{"formula": "SbCl3", "source": "experimental", "melting point [°C]": 72.3}
{"formula": "HF (solid, triple point)", "source": "experimental", "melting point [°C]": -83.37}
{"formula": "HfC", "source": "experimental", "melting point [°C]": 3850}
{"formula": "Zn(ClO4)2(H2O)6 (hexagonal)", "source": "experimental", "melting point [°C]": 106}
{"formula": "K2SmCl5 (incongruent)", "source": "experimental", "melting point [°C]": 574}
{"formula": "Sr", "source": "experimental", "melting point [°C]": 781}
{"formula": "RbPbBi3S6 (hexagonal)", "source": "experimental", "melting point [°C]": 739}
{"formula": "HfN (Fm-3m, NaCl type)", "source": "experimental", "melting point [°C]": 3390}
{"formula": "Fe(NO3)3(H2O)6 (orthorhombic)", "source": "experimental", "melting point [°C]": 35}
{"formula": "Tl3VF6", "source": "experimental", "melting point [°C]": 736}
{"formula": "Ag0.942Pt0.058", "source": "experimental", "melting point [°C]": 1020}
{"formula": "P (violet)", "source": "experimental", "melting point [°C]": 593}